Q: What unit cell has been measured for Nb2W3O14 (P4/mbm, tetragonal tungsten bronze)?
A: a = 12.19 Å, c = 3.93 Å.